Reported measurements

## CdSb (298 K)
Measured results
formation enthalpy: -15.1 kJ/mol

## PbS (298 K)
Measured results
formation enthalpy: -98 kJ/mol

## Y2O3 (298 K)
Measured results
formation enthalpy: -1905.3 kJ/mol

## Cu2Se (tetragonal, 298 K)
Measured results
formation enthalpy: -65.3 kJ/mol